Ge (acceptor, for Ag, 300 K) | lab-measured | defect level above the valence band 0.38 eV
GaAs (bulk, extrapolated to 0 K, for Cr, 0 K) | lab-measured | defect level above the valence band 0.79 eV
Ge (half-filled dislocation band, plastically deformed p-type, for dislocation) | lab-measured | defect level above the valence band 0.09 eV
C (diamond, acceptor, thermal activation energy, for B) | lab-measured | defect level above the valence band 0.37 eV
C (Fd-3m, diamond, donor, for nitrogen aggregates, 300 K) | lab-measured | defect level above the valence band 1.45 eV
Ge (acceptor, first ionization level (E1), for Cd) | lab-measured | defect level above the valence band 0.06 eV
GaP (acceptor, optical, Fe-diffused epitaxial layers, for Fe) | lab-measured | defect level above the valence band 0.84 eV
Si (hole trap, quenched, for Mn) | lab-measured | defect level above the valence band 0.13 eV
Ag2In2GeSe6 (acceptor, from extrinsic photoconductivity maximum, for cation vacancy) | lab-measured | defect level above the valence band 0.5 eV
Si (interstitial Fe at first-neighbour site, for Fe-In pair) | lab-measured | defect level above the valence band 0.27 eV
GaN (acceptor, vacancy-related, irradiated n-type, for Ga vacancy) | lab-measured | defect level above the valence band 0.9 eV
InSb (acceptor, for Mn) | lab-measured | defect level above the valence band 0.0095 eV
SiC (P63mc, 6H, shallow acceptor, cubic-like sites (k1, k2), for Ga) | lab-measured | defect level above the valence band 0.333 eV
Si (acceptor, lowest of three levels, for Cu) | lab-measured | defect level above the valence band 0.24 eV
Si (deep donor, annealed (latent) state, for boron-oxygen complex BsO2i) | lab-measured | defect level above the valence band 0.56 eV
Si (acceptor, for Al) | lab-measured | defect level above the valence band 0.062 eV
InSb (F-43m, zincblende, acceptor, for Cd) | lab-measured | defect level above the valence band 0.01 eV
Si (for Os) | lab-measured | defect level above the valence band 0.18 eV
Ge (acceptor level, for Au) | lab-measured | defect level above the valence band 0.145 eV
Si (substitutional, deep level, for Co) | lab-measured | defect level above the valence band 0.41 eV
Si (acceptor (0/-), substitutional, for In) | lab-measured | defect level above the valence band 0.2 eV
ZnO (acceptor, activation energy, for As) | lab-measured | defect level above the valence band 0.12 eV
FeSi2 (β, acceptor, Fe site, heavily doped Fe0.97Mn0.03Si2, for Mn) | lab-measured | defect level above the valence band 0.102 eV
Si (hole trap, for Ni) | lab-measured | defect level above the valence band 0.18 eV
GaP (first acceptor, substitutional, for Ni) | lab-measured | defect level above the valence band 0.51 eV
Si (labelled D (electron trap), implanted impurity, for Nb) | lab-measured | defect level above the valence band 0.4 eV
Ge (for Pd) | lab-measured | defect level above the valence band 0.19 eV
CdTe (acceptor, singly charged (V_Cd -), for Cd vacancy) | lab-measured | defect level above the valence band 0.1 eV
Ge (double acceptor, second ionization (-/2-), for Zn) | lab-measured | defect level above the valence band 0.09 eV
Si (acceptor, thermal ionization energy, for In) | lab-measured | defect level above the valence band 0.153 eV
SiC (P63mc, 4H, donor, (+/0) transition, approximate, for C vacancy) | lab-measured | defect level above the valence band 1.47 eV
Si (donor, +/0 transition, for interstitial C-substitutional P pair) | lab-measured | defect level above the valence band 0.48 eV